The band gap of Pa is 0 eV, as it is metallic.

How wide is the band gap in FeP₂? It's 0.37 eV.